{"formula": "K (quasi-isotropic, 298 K)", "source": "measured", "shear modulus [GPa]": 0.81}
{"formula": "C (diamond, isotropic average)", "source": "measured", "shear modulus [GPa]": 533.4}
{"formula": "BeO (ceramic, α, 99.5% BeO ceramic)", "source": "measured", "shear modulus [GPa]": 148}
{"formula": "PbCl2 (orthorhombic, isotropic Hill average from single-crystal elastic constants, 298 K)", "source": "measured", "shear modulus [GPa]": 10.24}
{"formula": "Nd (α, 298 K)", "source": "measured", "shear modulus [GPa]": 16.3}
{"formula": "Al63.5Cu24.5Fe12 (icosahedral quasicrystal, 298 K)", "source": "measured", "shear modulus [GPa]": 66}
{"formula": "Mg1.7Fe0.22SiH0.16O4 (Fd-3m, hydrous ringwoodite, aggregate average from single-crystal stiffnesses, 298 K)", "source": "measured", "shear modulus [GPa]": 103.2}
{"formula": "B (fiber, 296 K)", "source": "measured", "shear modulus [GPa]": 170}
{"formula": "CaCO3 (calcite, isotropic average, 298 K)", "source": "measured", "shear modulus [GPa]": 32}
{"formula": "Al6Si2O13 (ceramic, mullite, 96.5% dense, 298 K)", "source": "measured", "shear modulus [GPa]": 79}
{"formula": "MgO", "source": "measured", "shear modulus [GPa]": 128}
{"formula": "Cu0.7Zn0.3 (70/30 brass)", "source": "measured", "shear modulus [GPa]": 37}